Values from experiment

By experiment, one obtains for Cd(OH)2 (P-3m1, C6 type (CdI2)) a unit cell of a = 3.49 Å, c = 4.69 Å.

Measurements on Al2O3 (κ) yield a unit cell of a = 4.834 Å, b = 8.31 Å, c = 8.937 Å.

Measurements on LiMn4HSi5O15 (lithium-hydrorhodonite) yield a unit cell of a = 7.53 Å, b = 11.736 Å, c = 6.71 Å.

Measurements on Nd0.5Eu0.5Ba2Cu3O6.65 (powder, 293 K) yield a unit cell of a = 3.869 Å, b = 3.912 Å, c = 11.764 Å.

By experiment, one obtains for Ba5CuIr3O12 (P321) a unit cell of a = 10.144 Å, c = 21.655 Å.

By experiment, one obtains for FeO (Fm-3m, NaCl type) a unit cell of a = 4.28 Å.

Measurements on Ba3MnTa2O9 (ceramic, perovskite) yield a unit cell of a = 5.814 Å, c = 7.156 Å.

By experiment, one obtains for La6CdGe2S14 a unit cell of a = 10.378 Å, c = 5.808 Å.

By experiment, one obtains for TaOs (P42/mnm, σ) a unit cell of a = 9.934 Å, c = 5.189 Å.

By experiment, one obtains for UO4(H2O)4 (studtite) a unit cell of a = 11.85 Å.

By experiment, one obtains for Rb(NpO2)(NO3)3 (R-3m) a unit cell of a = 9.22 Å, c = 9.42 Å.

Measurements on (NH4)2NaBi(NO2)6 (J2_1 or related) yield a unit cell of a = 11.01 Å.